{"formula": "Pt (polycrystal, for Cu, 1371 to 1648 K)", "source": "measured", "diffusion prefactor D0 [cm²/s]": 0.074}